Reported measurements

Task: give the experimental result for CdTe (with Al, 300 K).
Answer: Schottky barrier for electrons 0.76 eV

Task: give the experimental result for GaN (5 nm metal film, annealed 450 C in N2, with W).
Answer: Schottky barrier for electrons 0.69 eV

Q: What Schottky barrier for electrons has been measured for SiC (P63mc, (0001) face, 4H, n-type, as-deposited contact, with Mo)?
A: 1.08 eV.

Task: give the experimental result for Si (n-type Si, with Ti).
Answer: Schottky barrier for electrons 0.5 eV

Task: give the experimental result for GaAs ((100) face, n-type, clean surface, with In).
Answer: Schottky barrier for electrons 0.77 eV

Q: What Schottky barrier for electrons has been measured for ZnO (nonpolar face, vacuum-cleaved, with Pt)?
A: 0.75 eV.

Q: What Schottky barrier for electrons has been measured for ZnSe (n-type, highest reported value, with Al, 300 K)?
A: 0.75 eV.

Q: What Schottky barrier for electrons has been measured for InP ((110) face, n-type, vacuum-cleaved surface, with Ag, 300 K)?
A: 0.54 eV.

Task: give the experimental result for CdSe (film, vacuum-evaporated emitter on Au base, with Au).
Answer: Schottky barrier for electrons 0.75 eV

Q: What Schottky barrier for electrons has been measured for InP (epitaxial contact, In-stabilized surface, with Ag)?
A: 0.43 eV.

Task: give the experimental result for Si ((111) face, n-type Si, contact formed by sintering NiSi with Al overlayer, with NiAl3).
Answer: Schottky barrier for electrons 0.76 eV

Task: give the experimental result for GaAs ((100) face, 6e+16 carriers per cm³, n-type, clean oxide-free interface, image force corrected, with Al).
Answer: Schottky barrier for electrons 0.85 eV

Task: give the experimental result for Si ((111) face, n-type, type B interface, with NiSi2).
Answer: Schottky barrier for electrons 0.79 eV

Task: give the experimental result for GaN (n-type, with Ni, 298 K).
Answer: Schottky barrier for electrons 0.66 eV

Q: What Schottky barrier for electrons has been measured for GaAs (n-type, with Ag)?
A: 1.03 eV.

Q: What Schottky barrier for electrons has been measured for GaP (n-type, with Ni, 300 K)?
A: 1.2 eV.

Task: give the experimental result for Si ((100) face, epitaxial (100) silicide, 8-fold interface, 1x2 reconstructed, with CoSi2).
Answer: Schottky barrier for electrons 0.71 eV

Task: give the experimental result for SiC ((0001) face, 6H, n-type, not corrected for image-force lowering, with Pt).
Answer: Schottky barrier for electrons 1.38 eV

Q: What Schottky barrier for electrons has been measured for Si (n-type, amorphous alloy contact, as-sputtered, with N21Ni30W49)?
A: 0.59 eV.

Q: What Schottky barrier for electrons has been measured for GaN (chemically cleaned, air-exposed surface, with Pt)?
A: 1.6 eV.

Task: give the experimental result for Si ((111) face, Pb on Si(111) 7x7 surface, with Pb).
Answer: Schottky barrier for electrons 0.62 eV

Task: give the experimental result for GaAs ((110) face, n-type, clean surface, with Cu).
Answer: Schottky barrier for electrons 0.82 eV

Task: give the experimental result for CuInSe2 (with Au).
Answer: Schottky barrier for electrons 0.47 eV

Q: What Schottky barrier for electrons has been measured for SiC (P63mc, 6H, n-type, with NiSi2, 300 K)?
A: 0.4 eV.